Reported measurements

Co88P12 (amorphous, multilayered electrodeposit, average composition) was studied experimentally, and its saturation magnetisation equals 0.95 T.